Tl₂SnSe₃ is a semiconductor. Its band gap is around 1.3 eV.

With a band gap of about 1.3 eV, Tl₃AsSe₃ is a semiconductor.

TlInS₂ and Tl₃TaS₄ have band gaps of 2.2 and 2.6 eV, respectively.